Laboratory data

Researchers measured Ba8Cu16P30 (type-I clathrate, calorimetric) and found that its Debye temperature is 371 K.